Laboratory data

Q: What heat capacity has been measured for Na (273 K)?
A: 28 J/(mol K).

Task: give the experimental result for WS2 (P63/mmc, C7, 298.15 K).
Answer: heat capacity 64 J/(mol K)

Q: What heat capacity has been measured for Na (mean value used from 25 C to melting point)?
A: 28 J/(mol K).

Q: What heat capacity has been measured for FeTiO3 (298 K)?
A: 100 J/(mol K).

Task: give the experimental result for Fe (Im-3m, bcc, 293 K).
Answer: heat capacity 25 J/(mol K)

Task: give the experimental result for FeS2.
Answer: heat capacity 65 J/(mol K)

Q: What heat capacity has been measured for VB2 (298 K)?
A: 47 J/(mol K).

Task: give the experimental result for As (α (grey), 298.15 K).
Answer: heat capacity 25 J/(mol K)

Task: give the experimental result for In (298 K).
Answer: heat capacity 28 J/(mol K)

Task: give the experimental result for MgO (Fm-3m, periclase, 300 K).
Answer: heat capacity 37 J/(mol K)

Task: give the experimental result for Si3N4 (ceramic, hot pressed, 298 K).
Answer: heat capacity 100 J/(mol K)

Q: What heat capacity has been measured for BaUO4 (300 K)?
A: 137 J/(mol K).

Q: What heat capacity has been measured for LaI3 (298 K)?
A: 99 J/(mol K).

Q: What heat capacity has been measured for La (293 K)?
A: 26 J/(mol K).

Task: give the experimental result for Cu (solid).
Answer: heat capacity 24 J/(mol K)

Q: What heat capacity has been measured for CaV2O6 (298 K)?
A: 171 J/(mol K).

Task: give the experimental result for Ta (Im-3m, bcc, 293 K).
Answer: heat capacity 25 J/(mol K)

Task: give the experimental result for SiO2 (α-tridymite).
Answer: heat capacity 45 J/(mol K)

Task: give the experimental result for CuFeS2 (chalcopyrite, 321 K).
Answer: heat capacity 99 J/(mol K)

Q: What heat capacity has been measured for SiC (cubic, 298 K)?
A: 27 J/(mol K).

Task: give the experimental result for IrBr3 (298.15 K).
Answer: heat capacity 106 J/(mol K)

Q: What heat capacity has been measured for CrAsO4 (298.15 K)?
A: 119 J/(mol K).

Q: What heat capacity has been measured for TiO2 (273 K)?
A: 56 J/(mol K).

Q: What heat capacity has been measured for RbI (Fm-3m, rock-salt, 298 K)?
A: 52 J/(mol K).